formula & method & core-level binding energy [eV] \\
\hline
YBa2Cu3O6.95 (orthorhombic, 4p, relative to Fermi level, for Y) & experiment & 24 \\
Li3NiMnCoO6 (layered, 2p3/2, Ni3+, for Ni) & experiment & 855.5 \\
Ce (3d5/2, for Ce) & experiment & 883.9 \\
ZnS (2p3/2, for S) & experiment & 162 \\
As2O3 (2p1/2, for As) & experiment & 1363 \\
CdF2 (3d5/2, C 1s = 285.0 eV reference, for Cd) & experiment & 405.9 \\
S (2p3/2, for S) & experiment & 163 \\
Be (1s, for Be) & experiment & 111.7 \\
NaF (1s, relative to vacuum level, for Na) & experiment & 1076 \\
CdSe (3d5/2, for Cd) & experiment & 405 \\
MnPS3 (3p, C 1s at 285.0 eV, for Mn) & experiment & 48.8 \\
Na (2p3/2, relative to Fermi level, for Na) & experiment & 30.4 \\
Rb (3s1/2, for Rb) & experiment & 322 \\
Au (4f5/2, for Au) & experiment & 87.74 \\
Pr (5s1/2, for Pr) & experiment & 38 \\
Zn (3d, doublet unresolved, for Zn) & experiment & 10.2 \\
ZrH1.9 (3d5/2, for Zr) & experiment & 179.6 \\
Co3O4 (1s, referenced to C 1s at 285.0 eV, for O) & experiment & 530.4 \\
Mo0.9Re0.1S2 (3d5/2, Mo adjacent to a Re atom, for Mo) & experiment & 229.2 \\
Ba0.9La0.1Mn0.7Cu0.3O3 (Cu 2p3/2, deconvoluted Cu(II) weak-interaction component, nominal composition, for Cu) & experiment & 935.1 \\
Tm2O3 (5p, for Tm) & experiment & 32 \\
Cr (L1 (2s), for Cr) & experiment & 694.6 \\
Cu2ZnSnS4 (film, 2p3/2; grown by SILAR, for Zn) & experiment & 1022.1 \\
LiNbO3 (Mo 3d5/2, Mo5+ dopant; 0.5 mol% Mo, 7.2 mol% Zn codoped, for Mo) & experiment & 231 \\
As2O3 (As 3d, for As) & experiment & 44.6 \\
Sm (4d5/2, for Sm) & experiment & 132 \\
La1.85Sr0.15CuO4 (polycrystal, 1s, relative to Fermi level, approximate, for O) & experiment & 528 \\
SiN1.5 (amorphous, film, Si 2p, relative to valence band maximum, not Fermi level, for Si) & experiment & 100.6 \\
(Al0.65Ga0.35)2O3 (film, 2p3/2, for Ga) & experiment & 1118 \\
NiSO4 (1s, C 1s = 285.0 eV reference, for O) & experiment & 532.1 \\
Zr2Ni (2p3/2, relative to Fermi level, for Ni) & experiment & 853.6 \\
Ti (2p, in transfer film on steel, for Ti) & experiment & 454.1 \\